Experimental results

Researchers measured Sn (grey tin, relative to white tin, 298 K) and found that its formation enthalpy is -2.09 kJ/mol.
Researchers measured BaO2 (I4/mmm, tetragonal, 298 K) and found that its formation enthalpy is -630 kJ/mol.
Researchers measured HoIr (298 K) and found that its formation enthalpy is -161 kJ/mol.
Researchers measured (NH4)2HPO4 (relative to white phosphorus, 298.15 K) and found that its formation enthalpy is -1566.9 kJ/mol.
Researchers measured Ca2SiO4 (β-larnite, 298 K) and found that its formation enthalpy is -2308 kJ/mol.
When Fe(OH)3 (298.15 K) is measured, the formation enthalpy is -823 kJ/mol.
Researchers measured NH4Cl (β, 298 K) and found that its formation enthalpy is -315.39 kJ/mol.
When Na2SiO3(H2O)9 (298 K) is measured, the formation enthalpy is -4205 kJ/mol.
When SiO2 (tridymite, 298 K) is measured, the formation enthalpy is -907.49 kJ/mol.
When Mg(OH)2 (298 K) is measured, the formation enthalpy is -925.3 kJ/mol.
When UO3 (monoclinic, 298 K) is measured, the formation enthalpy is -1225 kJ/mol.
When AsS (C2/c, β, realgar, 298.15 K) is measured, the formation enthalpy is -31 kJ/mol.
Researchers measured Mg3Si4O10(OH)2 (talc, 298.15 K) and found that its formation enthalpy is -5897.4 kJ/mol.
When FeCO3 (R-3c, siderite, 298.15 K) is measured, the formation enthalpy is -745.6 kJ/mol.
Researchers measured ZnS (298 K) and found that its formation enthalpy is -205.02 kJ/mol.
Researchers measured Co2As (298.15 K) and found that its formation enthalpy is -39.7 kJ/mol.
When Cu(NO3)2(H2O)3 is measured, the formation enthalpy is -1217 kJ/mol.
Researchers measured SnS (herzenbergite, 298 K) and found that its formation enthalpy is -106.5 kJ/mol.
Researchers measured Ca3Al2Si3O12 (grossular, 298 K) and found that its formation enthalpy is -6624.9 kJ/mol.
When CoCO3 (298 K) is measured, the formation enthalpy is -725.1 kJ/mol.
When GeO (298 K) is measured, the formation enthalpy is -261.9 kJ/mol.
Researchers measured KH2AsO4 (298 K) and found that its formation enthalpy is -1186.2 kJ/mol.
When ICl3 (298 K) is measured, the formation enthalpy is -88 kJ/mol.
Researchers measured Zn2SiO4 (willemite, 298 K) and found that its formation enthalpy is -1645 kJ/mol.